Values from experiment

formula, source, density [g/cm³]
NaNO2 (orthorhombic), measured, 2.168
GeO2, measured, 4.25
"TaN (P6/mmm, B35 type)", measured, 14.34
"Be3Al2Si6O18 (P6/mcc, beryl, aquamarine variety, natural gem, from specific gravity)", measured, 2.69
"Nb2N (hexagonal, theoretical (X-ray) density)", measured, 8.31
GaAs, measured, 5.27
"Mo (polycrystal, commercial wire)", measured, 10.2
MgNb14O35F2 (C2/m), measured, 4.45